By experiment, one obtains for UO2 (Fm-3m, fluorite, first-order transition) a Néel temperature of 30 K.

By experiment, one obtains for DyCu2In (Fm-3m, L2_1 (Heusler)) a Néel temperature of 3 K.

Measurements on UHg2 yield a Néel temperature of 70 K.

Measurements on Cs2IrCl6 yield a Néel temperature of 0.5 K.

Measurements on La2CuO4 yield a Néel temperature of 325 K.

Measurements on Er (paramagnetic to c-axis modulated) yield a Néel temperature of 85 K.

By experiment, one obtains for CsMnCl3 (R-3m, I) a Néel temperature of 69 K.

Measurements on UAs2 (P4/nmm, ZrSiS type) yield a Néel temperature of 273 K.